Values from experiment

composition & method & bond length [Å] \\
\hline
Cd3(P3O9)2(H2O)14 (P-3, mean over 6-coordinate Cd site, for Cd-O) & experiment & 2.3 \\
Fe2P2O7 (P1, to bridging oxygen of diphosphate, for P-O, 298 K) & experiment & 1.6 \\
NiCl2(H2O)6 (for Ni-O) & experiment & 2.1 \\
Ac2S3 (Th3P4 type, for Ac-S) & experiment & 3.1 \\